The band gap is 0 eV for BaCsFe4As4 and 0.5 eV for PtAs2.